By experiment, one obtains for Pd0.6Ag0.4 a melting point of 1360 °C.
By experiment, one obtains for MgCl2(H2O)12 (congruent melting of hydrate) a melting point of -16.4 °C.
Measurements on TiBr4 (β, cubic) yield a melting point of 38.25 °C.
By experiment, one obtains for Ga2Te3 (cubic) a melting point of 790 °C.
By experiment, one obtains for Na2SiO3(H2O)9 (melts in its water of crystallisation) a melting point of 48 °C.
By experiment, one obtains for Ra a melting point of 700.1 °C.
By experiment, one obtains for MoO2Cl2 a melting point of 176 °C.
Measurements on CsUCl4 yield a melting point of 602 °C.
Measurements on InSb yield a melting point of 536 °C.
Measurements on (Fe0.6Ni0.4)3(V0.96Ti0.04) (ordered L1_2 phase only below 680 C) yield a melting point of 1400 °C.
Measurements on Al0.75Ga0.25Sb yield a melting point of 1010 °C.
By experiment, one obtains for VF5 a melting point of 19 °C.
By experiment, one obtains for BaCoF4 (congruent) a melting point of 861 °C.
Measurements on PoCl4 (monoclinic) yield a melting point of 300 °C.
Measurements on ClO2 (solid) yield a melting point of -59 °C.
Measurements on Lu2SiO5 (C2/c, Ce-doped, approximate) yield a melting point of 2150 °C.
Measurements on V2C (approximate) yield a melting point of 2200 °C.
Measurements on MgCe (CsCl type) yield a melting point of 740 °C.
By experiment, one obtains for WC (approximate) a melting point of 2775 °C.
Measurements on Zn(NO3)2(H2O)4 yield a melting point of 44.7 °C.
By experiment, one obtains for Rb2TaCl6 a melting point of 756 °C.
By experiment, one obtains for K2(OH)(NO3) (congruent) a melting point of 236.5 °C.
Measurements on MnS (α, graphite crucible, in Ar-annealed sample) yield a melting point of 1605 °C.
Measurements on CrF2 yield a melting point of 894 °C.
By experiment, one obtains for Ca2Fe2O5 (srebrodolskite) a melting point of 1450 °C.
Measurements on CsGeB3O7 (Pna21, endothermic melting peak) yield a melting point of 764 °C.
Measurements on Ge yield a melting point of 941 °C.
By experiment, one obtains for BaTiO3 (approximate) a melting point of 1630 °C.
Measurements on AlCl3 (at 5.2 atm) yield a melting point of 194 °C.
By experiment, one obtains for Au2AlTi (incongruent (peritectic)) a melting point of 1000 °C.
Measurements on CsB5O8 (α, congruent) yield a melting point of 669 °C.
By experiment, one obtains for Pb2GeS4 a melting point of 621 °C.